Laboratory data

composition	static permittivity (measured)
Al2O3 (ceramic, alumina substrate, at 9.9 GHz)	10.7
Ca5Nb2TiO12 (Pnma, ceramic, orthorhombic perovskite, at microwave frequency, sintered at 1550 C)	48